Reported measurements

- SiO2 (amorphous, at 435.8 nm, fused silica Corning 7940): refractive index (experimental) 1.4667
- Sr2B11O16(OH)5(H2O) (at 589 nm, veatchite, middle principal value): refractive index (experimental) 1.553
- Ge35.1S64.9 (amorphous, film, at 632.8 nm, unexposed film): refractive index (experimental) 2.16
- ZnFe2(SO4)4(H2O)14 (P-1, at 589 nm, lishizhenite, middle principal value): refractive index (experimental) 1.568
- GaAs (at 1058.2 nm): refractive index (experimental) 3.479
- Ni(AlO2)2 (at 589 nm): refractive index (experimental) 1.875
- InF3(H2O)3 (at 589 nm, least principal value): refractive index (experimental) 1.425
- FeCO3 (R-3c, at 589 nm, siderite, in the basal plane, 298 K): refractive index (experimental) 1.875
- K2SeO4 (at 671 nm, orthorhombic, greatest principal value): refractive index (experimental) 1.5413
- SiO2 (amorphous, film, thermally grown oxide): refractive index (experimental) 1.46
- Dy2O3 (film, at 1400 nm): refractive index (experimental) 1.83
- CaFe(SiO3)2 (at 589 nm, greatest principal value): refractive index (experimental) 1.7551
- Ca1.944Al2.092Fe0.981Mn0.009Si2.969O12(OH) (at 589 nm, epidote, natural, middle principal value): refractive index (experimental) 1.768
- (NH4)2SiF6 (at 486 nm, cubic): refractive index (experimental) 1.3723
- Ba(UO2AsO4)2(H2O)10 (at 589 nm, heinrichite): refractive index (experimental) 1.605
- Ge (infrared range): refractive index (experimental) 4.02
- Si (transparent region): refractive index (experimental) 3.45
- CaF2 (Fm-3m, at 190 nm, fluorite, natural crystal): refractive index (experimental) 1.505
- PbF2 (at 10600 nm): refractive index (experimental) 1.63
- LaBr3 (Ce-doped): refractive index (experimental) 2.1
- MnS (Fm-3m, at 600 nm, α): refractive index (experimental) 2.807
- SiO2 (amorphous, at 578 nm, fused silica, 299 K): refractive index (experimental) 1.459
- Fe2(SO4)3(H2O)9 (at 589 nm, coquimbite, along c): refractive index (experimental) 1.556
- SeTe (film, at 550 nm): refractive index (experimental) 2.8